Reported measurements

| compound | work function [eV], experimental |
|---|---|
| Fe (Fm-3m, polycrystal, γ, Richardson value with fitted prefactor) | 4.2 |
| Nb ((111) face) | 4.37 |
| Bi (mean of literature values) | 4.32 |
| LaB6 | 2.14 |
| W ((10 9 1) face, stepped vicinal surface, 2300 K) | 5.08 |
| Mo0.35Rh0.65 (P63/mmc, (10-12) face, ε (hcp)) | 4.46 |
| YbB6 (thermionic) | 3.13 |
| Ag ((111) face) | 4.46 |